Measured properties

composition, source, band gap [eV]
CaI2, experimental, 6.0